Task: give the experimental result for CdTe.
Answer: Young's modulus 37 GPa

Task: give the experimental result for W.
Answer: Young's modulus 406 GPa

Task: give the experimental result for ZnS (multispectral grade).
Answer: Young's modulus 74.5 GPa

Q: What Young's modulus has been measured for NaCl?
A: 40.2 GPa.

Task: give the experimental result for MgO (derived from single-crystal elastic constants, along [100]).
Answer: Young's modulus 249 GPa

Task: give the experimental result for Si (film, polysilicon, polycrystalline film).
Answer: Young's modulus 169 GPa

Q: What Young's modulus has been measured for Co0.5128Al0.4850 (Pm-3m, polycrystal, B2, 998 K)?
A: 242 GPa.

Task: give the experimental result for Cu (polycrystal, rolled).
Answer: Young's modulus 117.68 GPa

Q: What Young's modulus has been measured for ZnO (bulk reference value, conventional grain size)?
A: 123.5 GPa.

Q: What Young's modulus has been measured for Si?
A: 178 GPa.

Q: What Young's modulus has been measured for Bi (almost pure Bi matrix of 78Bi-14Cu-8Sn solder)?
A: 39.9 GPa.

Q: What Young's modulus has been measured for Mg2Al4Si5O18 (ceramic, cordierite)?
A: 130 GPa.

Task: give the experimental result for Ge (298 K).
Answer: Young's modulus 131.1 GPa

Q: What Young's modulus has been measured for Ni?
A: 206.21 GPa.

Q: What Young's modulus has been measured for Ge (Fd-3m, diamond, along [110], 298 K)?
A: 138 GPa.

Task: give the experimental result for Fe88B12 (amorphous, at magnetic saturation).
Answer: Young's modulus 138 GPa

Q: What Young's modulus has been measured for Cd (hcp, in the basal plane)?
A: 81 GPa.

Q: What Young's modulus has been measured for B4C (whiskers, along their axis)?
A: 480 GPa.

Task: give the experimental result for Al2O3 (ceramic, 1523 K).
Answer: Young's modulus 221 GPa

Task: give the experimental result for V.
Answer: Young's modulus 125 GPa

Task: give the experimental result for Al (along [111], 293 K).
Answer: Young's modulus 72 GPa

Task: give the experimental result for Ti (commercial-purity titanium).
Answer: Young's modulus 119 GPa

Q: What Young's modulus has been measured for Fe80B20 (amorphous, metallic glass)?
A: 170 GPa.

Task: give the experimental result for MgO.
Answer: Young's modulus 260 GPa

Task: give the experimental result for Co0.4849Al0.5131 (Pm-3m, polycrystal, B2, 298 K).
Answer: Young's modulus 293 GPa

Q: What Young's modulus has been measured for Ag (polycrystal, worked, 291 K)?
A: 79 GPa.

Q: What Young's modulus has been measured for SiO2 (amorphous, fused quartz)?
A: 72.9 GPa.

Task: give the experimental result for Cu (thin rod).
Answer: Young's modulus 125 GPa

Task: give the experimental result for BN (ceramic, hexagonal, hot-pressed, 97% BN, perpendicular to molding pressure, 973 K).
Answer: Young's modulus 3.52 GPa

Q: What Young's modulus has been measured for SiO2 (amorphous, film, dry thermal oxide)?
A: 67 GPa.

Q: What Young's modulus has been measured for Cu0.706Zn0.294 (Fm-3m, α (fcc))?
A: 110.32 GPa.

Q: What Young's modulus has been measured for Zr (hcp, average)?
A: 94.5 GPa.